composition & method & unit cell \\
\hline
Ca (P63/mmc, γ, hcp, high-temperature phase) & experiment & a = 3.95 Å, c = 6.47 Å \\